Researchers measured CdLa2S4 (I-43d, Th3P4 type) and found that its band gap is 2.6 eV.
Researchers measured GaAs (F-43m, zincblende, 298 K) and found that its band gap is 1.47 eV.
Researchers measured Mg2Si (Fm-3m, CaF2 type, indirect, electrical conductivity vs temperature) and found that its band gap is 0.77 eV.
Researchers measured ZrO2 (film, PLD film on Ge, XPS) and found that its band gap is 5.82 eV.
When AlN is measured, the band gap is 6.42 eV.
When GaN is measured, the band gap is 3.45 eV.
When TiO2 (P42/mnm, rutile, direct forbidden) is measured, the band gap is 3.03 eV.
Researchers measured ZnS (α) and found that its band gap is 3.61 eV.
Researchers measured AgCl (indirect, 0 K) and found that its band gap is 3.25 eV.
When CdTe (F-43m, zincblende, approximate, one value stated for both CdTe and GaAs) is measured, the band gap is 1.43 eV.
Researchers measured BaGa2GeS6 and found that its band gap is 3.26 eV.
When CuInS2 (I-42d, chalcopyrite, 300 K) is measured, the band gap is 1.53 eV.
Researchers measured CsI (Tl- or Na-doped scintillator) and found that its band gap is 6.4 eV.
Researchers measured InSb (77 K) and found that its band gap is 0.24 eV.
When Cu2ZnSiS4 (β, approximate value) is measured, the band gap is 3.2 eV.
When KF (approximate) is measured, the band gap is 11.0 eV.
Researchers measured Te (direct, 300 K) and found that its band gap is 0.35 eV.
Researchers measured CuI (direct, 298 K) and found that its band gap is 2.9 eV.
When Mg0.13Cd0.87Te is measured, the band gap is 1.7 eV.
When Ga0.16In0.84As0.31P0.69 (film, lattice-matched on InP) is measured, the band gap is 1.12 eV.
When Hg0.795Cd0.205Te (direct, 71 K) is measured, the band gap is 0.1 eV.
When Zn0.3Cd0.7O (film, film grown by plasma-enhanced MOCVD at low temperature) is measured, the band gap is 1.85 eV.
Researchers measured HgI2 (tetragonal, direct, 300 K) and found that its band gap is 2.13 eV.
When CdAs2 (I4122, tetragonal) is measured, the band gap is 1.0 eV.
Researchers measured GaAs (F-43m, zincblende, 300 K) and found that its band gap is 1.44 eV.
When AlP (zincblende, indirect, 298 K) is measured, the band gap is 2.45 eV.
When ZnO (electron concentration above 1e21 cm-3) is measured, the band gap is 3.35 eV.
Researchers measured SiC (3C, 77 K) and found that its band gap is 2.4 eV.
When In2O3 (film, indirect, pyrolysis-grown film, optical absorption) is measured, the band gap is 2.6 eV.
When WSe2 (indirect, photocurrent spectroscopy) is measured, the band gap is 1.16 eV.
When AgGaSe2 (I-42d, chalcopyrite, direct, 77 K) is measured, the band gap is 1.83 eV.
When InAs (infrared detector material) is measured, the band gap is 0.39 eV.